Measured properties

Q: What unit cell has been measured for U3Si2C3?
A: a = 3.598 Å, b = 3.535 Å, c = 18.96 Å.

Task: give the experimental result for BaFeF5 (tetragonal).
Answer: unit cell a = 14.92 Å, c = 7.61 Å

Q: What unit cell has been measured for Ca(Fe0.5Sb0.5)O3 (perovskite, orthorhombic)?
A: a = 5.54 Å, b = 5.47 Å, c = 7.74 Å.

Task: give the experimental result for HfAl2 (P63/mmc, MgZn2 type (C14)).
Answer: unit cell a = 5.244 Å

Q: What unit cell has been measured for Ni10P3Sn (Ni10P3Sn type)?
A: a = 7.669 Å.

Task: give the experimental result for Cu0.214Zn0.786 (ϵ, hexagonal).
Answer: unit cell a = 2.73 Å, c = 4.286 Å

Task: give the experimental result for In (face-centred tetragonal, face-centred tetragonal cell, probably low temperature).
Answer: unit cell a = 4.556 Å, c = 4.934 Å

Q: What unit cell has been measured for CoGe (Ni3Sn4 type)?
A: a = 11.64 Å, b = 3.8 Å, c = 4.94 Å.

Q: What unit cell has been measured for Na0.56V2O5?
A: a = 11.663 Å, b = 3.653 Å, c = 8.92 Å.

Q: What unit cell has been measured for Ag3AsS3 (R3c, proustite)?
A: a = 10.76 Å, c = 8.66 Å.

Q: What unit cell has been measured for Ba5(PO4)3F (apatite)?
A: a = 10.16 Å, c = 7.69 Å.

Q: What unit cell has been measured for Fe2(SO4)3(H2O)9 (P-31c, coquimbite)?
A: a = 10.922 Å, c = 17.084 Å.

Task: give the experimental result for K0.27WO3 (hexagonal).
Answer: unit cell c = 7.56 Å

Task: give the experimental result for SiC (hexagonal, 8 atoms per cell).
Answer: unit cell a = 3.08 Å, c = 10.08 Å

Task: give the experimental result for Ta2O5 (tantite, triclinic).
Answer: unit cell a = 3.8 Å, b = 3.79 Å, c = 35.74 Å

Q: What unit cell has been measured for Gd2Fe17 (P63/mmc, powder, Th2Ni17 type, not corrected for refraction, 298 K)?
A: a = 8.495 Å, c = 8.341 Å.